Values from experiment

ZnSe (77 K) | experimental | band gap 2.8 eV